Measured properties

BaF2 by measurement -> melting point 1640 K
Na3AlF6 by measurement -> melting point 1284 K
Sm4Si3O12 by measurement -> melting point 2195 K
LiF by measurement -> melting point 1120 K